Experimental results

Researchers measured Sn (I41/amd, β (white tin)) and found that its shear modulus is 20.4 GPa.